Laboratory data

By experiment, one obtains for Si (transverse, 4 K) an electron mass of 0.19 m_e.
Measurements on SiC (film, 3C, density-of-states per valley, from measured transverse and longitudinal masses) yield an electron mass of 0.344 m_e.
By experiment, one obtains for CdSe (apparent polaron cyclotron mass, H perpendicular to c, photon energy 44.3 meV, above LO phonon, 150 to 300 K) an electron mass of 0.107 m_e.
Measurements on Ti0.99Nb0.01O2 (I41/amd, film, anatase, Drude fit, degenerately Nb-doped, epitaxial (012) film, along c) yield an electron mass of 2 m_e.
By experiment, one obtains for GaAs (F-43m, zincblende, Γ valley) an electron mass of 0.068 m_e.
By experiment, one obtains for BaSnO3 (Pm-3m, film, 7.6e+20 carriers per cm³, cubic perovskite, degenerate n-type) an electron mass of 0.36 m_e.
By experiment, one obtains for AlAs (X minimum, longitudinal) an electron mass of 1.1 m_e.
Measurements on GaAs (4 K) yield an electron mass of 0.067 m_e.
Measurements on AlAs (density-of-states, 298 K) yield an electron mass of 0.79 m_e.
By experiment, one obtains for Ba8Cu5.03Si6Ge34.92 (Pm-3n, polycrystal, 8.7e+20 carriers per cm³, type-I clathrate, n-type, derived from transport measurements, 300 K) an electron mass of 2.26 m_e.
By experiment, one obtains for Ga0.97In0.03N0.01As0.99 (film, 2.2e+19 carriers per cm³, n-type, at Fermi level, 298 K) an electron mass of 0.26 m_e.
By experiment, one obtains for ZnO (weighted average over directions) an electron mass of 0.28 m_e.
By experiment, one obtains for GaSb (cubic) an electron mass of 0.045 m_e.
By experiment, one obtains for Sb2Se3 (Pnma) an electron mass of 2.2 m_e.
Measurements on AgBr (polaron mass) yield an electron mass of 0.29 m_e.
By experiment, one obtains for CuBr an electron mass of 0.21 m_e.